ZnSe (F-43m, zincblende) was studied experimentally, and its hardness equals 137 kgf/mm².
As measured, WC is found to have a hardness of 1900 kgf/mm².
Fe3Al2(SiO4)3 (garnet) was studied experimentally, and its hardness equals 1350 kgf/mm².